Laboratory data

composition, source, Schottky barrier for electrons [eV]
"GaAs ((110) face, n-type, metal deposited in situ on UHV-cleaved surface, with Cr)", experimental, 0.67
"CdS (vacuum-cleaved surface, with Au, 298 K)", experimental, 0.8
"ZnO ((0001) face, chemically cleaned, air-exposed, highest value, ideality factor 1.08, with Ag)", experimental, 1.08
"GaAs (AlAs interlayer between GaAs and NiAl, lower diode, ideality factor 1.1, with NiAl)", experimental, 0.98
"GaN (n-type, ideality factor about 1.28, with Ti)", experimental, 0.58
"SiC (6H, primary barrier, after 800 °C 1 min anneal in Ar, with Ni)", experimental, 1.232
"SiO2 (amorphous, film, zero-field threshold, with Al)", experimental, 3.2
"InP ((110) face, approximate; Fermi level pinning below conduction band at small Au coverage, clean cleaved surface, with Au)", experimental, 0.5
"GaAs (n-type, apparent barrier, annealed at 100 C, inhomogeneous interface, with Al)", experimental, 0.83
"GaP ((100) face, 1.1e+17 carriers per cm³, 20-45 A Pd interlayer under Au, chemically deposited, with Pd, 300 K)", experimental, 1.38
"SiC (P63mc, (0001) face, 4H, n-type, with Ni)", experimental, 1.75
"GaAs ((100) face, MBE-grown atomically clean surface, BEEM threshold, with Au)", experimental, 0.82